Measured properties

By experiment, one obtains for Mg a Young's modulus of 41 GPa.